Measured properties

[measured] GaP (at 1064 nm, d36): second-harmonic coefficient = 71 pm/V
[measured] LiIO3: second-harmonic coefficient = 4.5 pm/V
[measured] LiTaO3 (3m, d33, congruent, fundamental 1064 nm where available): second-harmonic coefficient = -14 pm/V
[measured] LiTaO3 (at 1058 nm, d22): second-harmonic coefficient = 1.8 pm/V
[measured] HgGa2S4 (I-4, defect chalcopyrite, d36): second-harmonic coefficient = 34 pm/V
[measured] BaTiO3 (d31): second-harmonic coefficient = 18 pm/V
[measured] Te (at 10600 nm, trigonal, d11): second-harmonic coefficient = 670 pm/V
[measured] PbTiO3 (d33): second-harmonic coefficient = 8.5 pm/V